{"formula": "NbB2 (HV 0.05 (50 gf load))", "source": "lab-measured", "Vickers hardness [kgf/mm²]": 2600}
{"formula": "ZrSiO4 (873 K)", "source": "lab-measured", "Vickers hardness [kgf/mm²]": 290}
{"formula": "TiO2 (HV0.2, 0.2 kgf load)", "source": "lab-measured", "Vickers hardness [kgf/mm²]": 1000}
{"formula": "CrN (HV 0.05 (50 gf load))", "source": "lab-measured", "Vickers hardness [kgf/mm²]": 1100}
{"formula": "Co (99.9% Co, 573 K)", "source": "lab-measured", "Vickers hardness [kgf/mm²]": 141}
{"formula": "Pt0.9788W0.0212 (polycrystal, solution treated and water quenched)", "source": "lab-measured", "Vickers hardness [kgf/mm²]": 106}
{"formula": "Si3N4 (ceramic, HIP sintered)", "source": "lab-measured", "Vickers hardness [kgf/mm²]": 1500}
{"formula": "Al2Ca (573 K)", "source": "lab-measured", "Vickers hardness [kgf/mm²]": 294}
{"formula": "Cu3HgPbBiSe5 (Pnma, petrovicite, 25 g load)", "source": "lab-measured", "Vickers hardness [kgf/mm²]": 102}
{"formula": "SmB66 (polycrystal, 200 g load, before annealing)", "source": "lab-measured", "Vickers hardness [kgf/mm²]": 3710}
{"formula": "Pd (fcc, annealed)", "source": "lab-measured", "Vickers hardness [kgf/mm²]": 37}
{"formula": "Pt (99.99% pure, vacuum annealed 3 h at 1300 C, 1273 K)", "source": "lab-measured", "Vickers hardness [kgf/mm²]": 17}
{"formula": "Nb0.9947Rh0.0053 (300 K)", "source": "lab-measured", "Vickers hardness [kgf/mm²]": 106}
{"formula": "Rh (99% purity, 293 K)", "source": "lab-measured", "Vickers hardness [kgf/mm²]": 130}
{"formula": "Mo2C (hexagonal, microhardness, 50 g load)", "source": "lab-measured", "Vickers hardness [kgf/mm²]": 1500}
{"formula": "ZrC", "source": "lab-measured", "Vickers hardness [kgf/mm²]": 3000}
{"formula": "NH4Al(SO4)2(H2O)12 (mean value)", "source": "lab-measured", "Vickers hardness [kgf/mm²]": 58}
{"formula": "HfMoNbTaTiZr (polycrystal, as cast, 298 K)", "source": "lab-measured", "Vickers hardness [kgf/mm²]": 505}
{"formula": "Ag0.972Pt0.028 (5 wt% Pt, annealed)", "source": "lab-measured", "Vickers hardness [kgf/mm²]": 33}
{"formula": "Au (polycrystal, as cast, 24 karat)", "source": "lab-measured", "Vickers hardness [kgf/mm²]": 28}
{"formula": "ZnSe (F-43m, zinc blende, 1 kg load)", "source": "lab-measured", "Vickers hardness [kgf/mm²]": 112}
{"formula": "Fe79Si5B16 (amorphous)", "source": "lab-measured", "Vickers hardness [kgf/mm²]": 900}
{"formula": "CaMn2O4 (marokite)", "source": "lab-measured", "Vickers hardness [kgf/mm²]": 800}
{"formula": "MgO (ceramic, HV2.5 load, dense)", "source": "lab-measured", "Vickers hardness [kgf/mm²]": 500}